Laboratory data

GeO2 (P42/mnm, rutile, Hill average of single-crystal elastic constants, 293 K) was studied experimentally, and its longitudinal speed of sound equals 8.6 km/s.
GaSb (298 K) was studied experimentally, and its longitudinal speed of sound equals 4.3 km/s.
Pb5(GeO4)(VO4)2 (along c, 293 K) was studied experimentally, and its longitudinal speed of sound equals 3.4 km/s.
Na was studied experimentally, and its longitudinal speed of sound equals 3.3 km/s.